- NaTl (298 K): formation enthalpy (experimental) -9 kcal/mol
- FeBr2 (298 K): formation enthalpy (experimental) -57.15 kcal/mol